Measured properties

composition, source, bond length [Å]
NbSb (for Nb-Sb), lab-measured, 2.79
"LaCl3(H2O)7 (shorter of two bridging La-Cl distances, for La-Cl)", lab-measured, 2.924
"(NH4)3MoO(O2)F5 (within peroxo ligand, for O-O)", lab-measured, 1.36
"Hg (R-3m, A10, between adjacent hexagonal layers, for Hg-Hg)", lab-measured, 2.999
"Na2NpO4 (Fmmm, β, shorter neptunyl bond (2x), for Np-O)", lab-measured, 1.92
"Nb6F15 (Im-3m, metal-metal distance within M6 octahedron, for Nb-Nb)", lab-measured, 2.8
"NiCl2(H2O)6 (water H2O(1), H bonded to Cl, for O-H)", lab-measured, 0.94
"CrO2 (P42/mnm, rutile, four longer bonds of the octahedron, for Cr-O)", lab-measured, 1.918
"Ag2S (acanthite, trigonal Ag site, third bond, for Ag-S)", lab-measured, 2.6
"Ca3UO6 (P21/c, powder, for U-O)", lab-measured, 2.045
"LaN (Fm-3m, rock-salt, for La-N)", lab-measured, 2.65
"MnO2 (P42/mnm, pyrolusite (β, rutile type), average Mn-O distance, for Mn-O)", lab-measured, 1.88
"Pa (A6, for Pa-Pa, 298 K)", lab-measured, 3.212
"Ge2Sb2Te5 (Fm-3m, rock salt, shorter of two Ge-Te distances, for Ge-Te)", lab-measured, 2.83
"ErVO4 (I41/a, scheelite, high-pressure form, for V-O)", lab-measured, 1.722
"ZnS (same value given for zincblende and wurtzite forms, for Zn-S)", lab-measured, 2.35